Experimental results

[lab-measured] Mg2SiO4 (forsterite): bulk modulus = 130 GPa
[lab-measured] Ca (Fm-3m, fcc): bulk modulus = 18 GPa
[lab-measured] KAlSi3O8 (I4/m, hollandite-I, isothermal, K' = 4, 300 K): bulk modulus = 180 GPa
[lab-measured] NaCl (adiabatic): bulk modulus = 25 GPa
[lab-measured] Ni (80 K): bulk modulus = 187 GPa
[lab-measured] Mg (measurement temperature between 1 and 300 K): bulk modulus = 35 GPa
[lab-measured] TlCl (adiabatic): bulk modulus = 24 GPa
[lab-measured] Fe40Ni40B20 (amorphous, derived from measured elastic constants, 298 K): bulk modulus = 167 GPa
[lab-measured] MgSiO3 (polycrystal, enstatite, adiabatic, polycrystalline average, 298 K): bulk modulus = 108 GPa
[lab-measured] MgSiO3 (bridgmanite, adiabatic, 298 K): bulk modulus = 264 GPa
[lab-measured] Cu (polycrystal, ordinary laboratory material): bulk modulus = 143 GPa
[lab-measured] Be: bulk modulus = 115 GPa
[lab-measured] Cu (soft, 293 K): bulk modulus = 140 GPa
[lab-measured] Mg0.9300Li0.0700 (hexagonal, derived from measured stiffnesses, Voigt and Reuss averages equal, 298 K): bulk modulus = 35 GPa
[lab-measured] Mg2SiO4 (Pnma, forsterite, isothermal): bulk modulus = 126 GPa
[lab-measured] BP (cubic): bulk modulus = 165 GPa
[lab-measured] (FeMnCd)0.25In0.17PSe3 (R-3, low-pressure phase): bulk modulus = 27 GPa
[lab-measured] Al (925 K): bulk modulus = 62 GPa
[lab-measured] ZnO: bulk modulus = 142 GPa
[lab-measured] La1.85Sr0.15CuO4 (powder, from data point at 0.6 GPa): bulk modulus = 170 GPa
[lab-measured] NH4Al(SeO4)2(H2O)12 (alum, from single-crystal elastic constants, 298 K): bulk modulus = 15 GPa
[lab-measured] Fe2.33Si0.67O4 (Imma, spinelloid III, isothermal, 298 K): bulk modulus = 173 GPa
[lab-measured] NaCl (Fm-3m, rock salt, isothermal, converted from adiabatic, 295 K): bulk modulus = 23 GPa
[lab-measured] Co (polycrystal, 298 K): bulk modulus = 187 GPa